Laboratory data

When CoSi2 (film, 660 Å film on Si(100), from fitted C11 and C12, 298 K) is measured, the bulk modulus is 158 GPa. Researchers measured C (Fd-3m, diamond, derived from measured elastic constants) and found that its bulk modulus is 442 GPa. Researchers measured Tm2O3 (Ia-3, polycrystal, Mn2O3 type, isothermal, 96% dense, 293 K) and found that its bulk modulus is 129.37 GPa. When SiO2 (P42/mnm, stishovite, isothermal, derived from shock data) is measured, the bulk modulus is 298 GPa. When Ti (1273 K) is measured, the bulk modulus is 87.7 GPa. Researchers measured Ca2.72Na1.28Al5.04Si6.96O24(CO3)0.68Cl0.32 (scapolite, isothermal, linear P-V fit) and found that its bulk modulus is 86 GPa. Researchers measured PbSe and found that its bulk modulus is 48.5 GPa. Researchers measured MgF2 (PbCl2 type) and found that its bulk modulus is 163 GPa. Researchers measured Mg (isothermal, 298 K) and found that its bulk modulus is 33.561 GPa. When Ir (measurement temperature between 1 and 300 K) is measured, the bulk modulus is 355 GPa. When MnO (polycrystal, 298 K) is measured, the bulk modulus is 154 GPa. When SiO2 (P42/mnm, stishovite (rutile type), isothermal, pressure derivative fixed at 6) is measured, the bulk modulus is 292 GPa. Researchers measured PbCl2 (orthorhombic, adiabatic, Hill average from single-crystal elastic constants, 298 K) and found that its bulk modulus is 28.94 GPa. When KCl (Fm-3m, rock salt, isothermal, 298 K) is measured, the bulk modulus is 17.55 GPa. When Ti (isothermal, 800 K) is measured, the bulk modulus is 97.9 GPa. Researchers measured NaI and found that its bulk modulus is 16.1 GPa.